Li4C60 (polymerized fulleride, uncorrelated hopping, for Li) | experimental | activation energy of ionic conduction 200 meV